Reported measurements

compound & method & elastic constant C11 [GPa] \\
\hline
NH4Al(SO4)2(H2O)12 (298 K) & experiment & 25.1 \\
LiF (298 K) & experiment & 117.7 \\
NaAl(SO4)2(H2O)12 (298 K) & experiment & 35.14 \\
C (Fd-3m, diamond, adiabatic, 298 K) & experiment & 1079 \\
FeAl2O4 (hercynite, spinel, 298 K) & experiment & 266 \\
InAs (195 K) & experiment & 88.21 \\
CaCO3 (calcite, 298 K) & experiment & 137.4 \\
Fe0.94Si0.06 (cubic, 298 K) & experiment & 221 \\
BaSO4 (barite) & experiment & 88.3 \\
C (Fd-3m, diamond, accuracy about 10 per cent) & experiment & 1100 \\
Au & experiment & 189 \\
CsCl (Pm-3m, CsCl structure, adiabatic, 298 K) & experiment & 36.8 \\
LuNi2B2C (77 K) & experiment & 293.9 \\
LiIO3 (α, hexagonal, 293 K) & experiment & 83 \\
KTaO3 & experiment & 393.6 \\
Mo (adiabatic, 300 K) & experiment & 469.6 \\
Ta (cubic, 298 K) & experiment & 267 \\
GaSb (298 K) & experiment & 88.39 \\
TlCl0.7Br0.3 (cubic, 298 K) & experiment & 39.7 \\
Al2SiO5 (sillimanite) & experiment & 287 \\
Nb (773 K) & experiment & 230.93 \\
Mo (bcc) & experiment & 464 \\
Mg1.8Fe0.2SiO4 (olivine, isothermal, 298 K) & experiment & 320.6 \\
KAl(SeO4)2(H2O)12 (alum) & experiment & 23.3 \\